Measured properties

By experiment, one obtains for ZnS (in the THz range) a refractive index of 2.9.
Measurements on ZnS (at 589 nm, uniaxial crystal, in the basal plane, 298 K) yield a refractive index of 2.4.
By experiment, one obtains for Ca0.59Sr0.41SiO3 (μ, along c) a refractive index of 1.6.
By experiment, one obtains for CaO (at 589 nm, cubic, 298 K) a refractive index of 1.8.
Measurements on AlAs (at the band-gap photon energy) yield a refractive index of 3.2.
By experiment, one obtains for Sb2O3 (film, at 500 nm, evaporated) a refractive index of 2.
By experiment, one obtains for As2S3 (amorphous, infrared) a refractive index of 2.4.
By experiment, one obtains for SbNbO4 (Pna21, at 589 nm, stibiocolumbite, natural mineral, may contain Ta, least principal value) a refractive index of 2.4.
Measurements on SrTiO3 (at 589 nm, mean value) yield a refractive index of 2.4.
Measurements on Sr(NO3)2 (at 589 nm) yield a refractive index of 1.6.
By experiment, one obtains for SiO2 (at 589 nm, quartz (amethyst), least principal value) a refractive index of 1.5.
Measurements on PbSeO3 (P21/m, at 589 nm, molybdomenite, least principal value) yield a refractive index of 2.1.
By experiment, one obtains for SiO2 (film, at 620 nm, thermally grown at 900-1200 C) a refractive index of 1.5.
By experiment, one obtains for CaTiSiO5 (at 589 nm, sphene, greatest principal value) a refractive index of 2.1.
Measurements on CaMoO4 (at 589 nm, powellite, tetragonal) yield a refractive index of 2.
Measurements on ZrSiO4 (at 589 nm, zircon, natural mineral) yield a refractive index of 1.9.